Experiments find that K3CeCl6 has a melting point of 640 °C.
Experiments find that Cu2HgSiSe4 (incongruent) has a melting point of 813 °C.
Experiment gives InP (under 27 atm P vapour) a melting point of 1062 °C.
Experiment gives XeF4 (monoclinic, triple point) a melting point of 117.1 °C.
Experiment gives KHg a melting point of 180 °C.
Experiments find that EuCl3 (hexagonal) has a melting point of 623 °C.
Experiment gives SnBr4 a melting point of 26.4 °C.
Experiments find that TlSn2Cl5 has a melting point of 207 °C.
Experiments find that Rb3CrCl6 has a melting point of 868 °C.
Experiments find that Cs2O3 (Th3P4 type) has a melting point of 502 °C.
Experiment gives Au a melting point of 1066 °C.
Experiments find that BaAl2Si2O8 (monoclinic celsian) has a melting point of 1715 °C.
Experiment gives CaO (cubic) a melting point of 2899 °C.
Experiment gives Ba3O2Cl2 (incongruent) a melting point of 995 °C.
Experiment gives La2O3 a melting point of 2315 °C.
Experiment gives BeO (listed as melting or softening temperature) a melting point of 2570 °C.
Experiment gives Cd (P63/mmc, hcp) a melting point of 320 °C.
Experiment gives CdI2 (α (C6)) a melting point of 387 °C.
Experiment gives LiH (Fm-3m, NaCl structure) a melting point of 688 °C.
Experiment gives FeSi a melting point of 1400 °C.
Experiment gives CoSi (congruent) a melting point of 1460 °C.
Experiment gives HgI2 a melting point of 254 °C.
Experiments find that Rb2CdSn2S6 (monoclinic, congruent) has a melting point of 604 °C.
Experiments find that Ta2O5 has a melting point of 1875 °C.
Experiments find that Mg2Ge has a melting point of 1105 °C.
Experiment gives TbBr3 (R-3, FeCl3 type) a melting point of 830 °C.
Experiments find that Nb has a melting point of 2473 °C.
Experiment gives ZrSiO4 (I41/amd, zircon, incongruent) a melting point of 1687 °C.
Experiment gives Tl2S (carlinite) a melting point of 449 °C.
Experiments find that S (α) has a melting point of 112.8 °C.
Experiments find that LaFeO3 (approximate) has a melting point of 1871 °C.
Experiments find that VF3 (approximate) has a melting point of 1406 °C.